Measurements on SiC (3C, indirect, 300 K) yield a band gap of 2.36 eV.

Measurements on GaSb (thermal gap, 298 K) yield a band gap of 0.69 eV.